Measured properties

LaNiSn (orthorhombic, minority Sn substituting on the Ni site, for Sn, 298 K) was studied experimentally, and its quadrupole splitting equals 0.98 mm/s.
YBa4Cu2.95Fe0.05O8.5 (1-4-3, doublet A; vacuum-annealed at 700 C, oxygen content nominal, for Fe, 298 K) was studied experimentally, and its quadrupole splitting equals 0.724 mm/s.